CuCl (298 K) by measurement -> heat capacity 52 J/(mol K)
SiO2 (powder) by measurement -> heat capacity 48 J/(mol K)
Na2SO3 (298 K) by measurement -> heat capacity 120 J/(mol K)
Y (hexagonal) by measurement -> heat capacity 27 J/(mol K)
SrS (cubic) by measurement -> heat capacity 49 J/(mol K)
CaSO3(H2O)0.5 (298 K) by measurement -> heat capacity 112 J/(mol K)
Al (at about 50 C, 323 K) by measurement -> heat capacity 25 J/(mol K)
PbO2 (298.15 K) by measurement -> heat capacity 61 J/(mol K)
SiO2 (amorphous, fused quartz, 298 K) by measurement -> heat capacity 44 J/(mol K)
KBr (298 K) by measurement -> heat capacity 54 J/(mol K)
CdO (Fm-3m, rock-salt) by measurement -> heat capacity 43 J/(mol K)
K (Im-3m, bcc, 298 K) by measurement -> heat capacity 29 J/(mol K)